Reported measurements

Q: What spin-wave stiffness has been measured for Co80P20 (amorphous, electrodeposited)?
A: 200 meV Å².

Q: What spin-wave stiffness has been measured for Cu2MnAl (Heusler, average over three directions, 4.2 K)?
A: 170 meV Å².

Q: What spin-wave stiffness has been measured for Fe (295 K)?
A: 256 meV Å².

Task: give the experimental result for Fe40Ni40B20 (amorphous).
Answer: spin-wave stiffness 191 meV Å²